The gap is 0 eV for MoC and 0 eV for LiC12.